According to lab measurements, PbAl2(CO3)2(OH)4(H2O) (at 589 nm, dundasite, greatest principal value) has a refractive index of 1.7.
In the laboratory, PbS (at 16000 nm, 300 K) shows a refractive index of 3.7.
In the laboratory, Ge25Se75 (amorphous, film, at 1550 nm) shows a refractive index of 2.4.
In the laboratory, SiO2 (amorphous, at 589 nm, fused quartz) shows a refractive index of 1.4.